Reported measurements

compound, source, heat of fusion [kJ/mol]
PbCl2, measured, 24
"CdCl2 (R-3m, C19)", measured, 32
O3 (solid), measured, 2.1
COCl2 (III), measured, 4.7
PbCl2 (orthorhombic), measured, 24
LuF3, measured, 30
Zn, measured, 7.2
Na2Ge2Se5, measured, 71
CaAl2O4, measured, 102
Fe0.95O (wüstite), measured, 31
"SiO2 (quartz, metastable congruent melting, 1700 K)", measured, 9.4
XeF6 (solid), measured, 5.7
Zn (distorted hcp), measured, 7.4
Yb (β), measured, 7.7
ZrCl4 (at triple point), measured, 29
MnCl2, measured, 38
BeF2, measured, 4.8
NaSCN, measured, 19
"MgF2 (P42/mnm, sellaite)", measured, 59
SnO2, measured, 48
Fe (δ), measured, 14
"Si (Fd-3m, diamond, marked uncertain)", measured, 46
GeSb4Te7, measured, 240
Cu (fcc), measured, 13